Laboratory data

| formula | melting point [°C], lab-measured |
|---|---|
| CoAl (congruent) | 1630 |
| CuGaSe2 (approximate) | 1020 |
| ClFO2 (solid) | -115 |
| VOCl3 | -78 |
| MgO (ceramic, approximate) | 2900 |
| Cr0.82Ni0.18 (bcc, solidus, Cr + 20 wt% Ni) | 1525 |
| Ni3Sn (approximate, after solid-state transition near 980 C) | 1170 |
| Cr2O3 | 2435 |